| formula | heat capacity [J/(mol K)], measured |
|---|---|
| V (273 to 373 K) | 24 |
| LiAlH4 (298 K) | 83 |
| Ru (mean over the range, 273 to 373 K) | 24 |
| Cs2O (298 K) | 76 |